{"formula": "Ne (solid, 4.2 K)", "source": "experimental", "thermal conductivity [W/(m K)]": 4.2}